Measured properties

By experiment, one obtains for Cu (fcc, oxygen-free copper, 293 K) a thermal conductivity of 394 W/(m K).
Measurements on Re (400 K) yield a thermal conductivity of 46.1 W/(m K).
Measurements on ZrSiO4 (zircon, natural mineral, along a, 422 K) yield a thermal conductivity of 4.24 W/(m K).
Measurements on LiLuF4 (along a, 298 K) yield a thermal conductivity of 5 W/(m K).
By experiment, one obtains for VC0.88 (298 K) a thermal conductivity of 24.7 W/(m K).
Measurements on Bi (polycrystal, 200 K) yield a thermal conductivity of 9.7 W/(m K).
Measurements on PbTe (Fm-3m, NaCl structure, lattice part, approximate) yield a thermal conductivity of 2 W/(m K).
Measurements on WS2 (monolayer) yield a thermal conductivity of 32 W/(m K).
By experiment, one obtains for Si (high purity, 1500 K) a thermal conductivity of 23 W/(m K).
By experiment, one obtains for Ce (solid at melting point, 1060 K) a thermal conductivity of 21 W/(m K).
Measurements on W (1000 K) yield a thermal conductivity of 125 W/(m K).
By experiment, one obtains for BeO (ceramic, 99.5% beryllia, density 2.88 g/cm3, 298 K) a thermal conductivity of 230 W/(m K).
By experiment, one obtains for SiC (ceramic, hot-pressed with about 2 wt% BeO, 298 K) a thermal conductivity of 270 W/(m K).
By experiment, one obtains for VN (typical recommended value, 773 K) a thermal conductivity of 15.5 W/(m K).
Measurements on LiSrAlF6 (Cr-doped laser crystal, along a, 298 K) yield a thermal conductivity of 3 W/(m K).
By experiment, one obtains for Mn (100 K) a thermal conductivity of 5.8 W/(m K).